Zn3In2S6 is known to have a band gap of around 2.81 eV. InGaZnO4 has a band gap of approximately 3.5 eV. ZnCaOS is characterized by a band gap of around 3.7 eV. E_g(SrZnSnS4) = 2.83 eV.